compound	work function (experimental) [eV]
V	4.09
LaB6 (effective thermionic work function, activated at 1923 K, 1873 K)	2.86